Task: give the experimental result for Li3TaO4 (α (high-temperature)).
Answer: unit cell a = 6.018 Å, b = 5.995 Å, c = 12.865 Å

Task: give the experimental result for LiCr0.05Mn0.95O2 (powder, monoclinic).
Answer: unit cell a = 5.431 Å, b = 2.807 Å, c = 5.385 Å

Task: give the experimental result for BiAl3(PO4)2(OH)6 (waylandite).
Answer: unit cell a = 6.974 Å

Q: What unit cell has been measured for GdAlO3 (GdFeO3-type orthorhombic perovskite, 298 K)?
A: a = 5.254 Å, b = 5.303 Å, c = 7.444 Å.